Measured properties

Q: What Curie-Weiss temperature has been measured for MnO (NaCl structure)?
A: -610 K.